Values from experiment

compound	density (experimental) [g/cm³]
Pd0.3Ag0.7	10.8
Re (given as relative density)	21.02
MgSiO3 (enstatite, natural gem mineral)	3.27
Pb2(SO4)(SeO4) (P2221, olsacherite)	6.55
Mg2Sn (Fm-3m, antifluorite, solid at the melting point, 1051 K)	3.45
Ge3N4	5.2
Be3Al2Si6O18 (beryl, given as specific gravity)	2.7
AlN (P63mc, wurtzite, 298 K)	3.255
CsGa(SO4)2(H2O)12 (Pa-3, alum (H4_13))	2.113
LiHSO4 (given as specific gravity)	2.123
SiO2 (quartz, typical rounded value)	2.6
AlO(OH) (Pnma, diaspore, measured specific gravity)	3.4
KAlSiO4 (kaliophyllite, hexagonal, specific gravity of mineral, 298 K)	2.61
Te6Cl2O11 (Cmcm)	5.52
Na2H2P2O6(H2O)6 (monoclinic)	1.849
CaMg(CO3)2 (R-3, dolomite, specific gravity)	2.85